composition & method & density [g/cm³] \\
\hline
BiFeO3 (ceramic, X-ray density, nominal composition, minor impurity phases present) & experiment & 8.38 \\
LiClO4(H2O)3 (P63mc) & experiment & 1.89 \\